Measured properties

Experiment gives Nb0.6Ru0.4 (tetragonal) a unit cell of a = 3.14 Å, c = 3.227 Å.
Experiment gives Pd3In4Sb2 (τ1, tetragonal) a unit cell of a = 6.442 Å, c = 24.392 Å.